formula & method & density [g/cm³] \\
\hline
Al2Si4O10(OH)2 (pyrophyllite, specific gravity) & experiment & 2.8 \\
Pr2PbSe4 (cubic, calculated from X-ray cell) & experiment & 7.3531 \\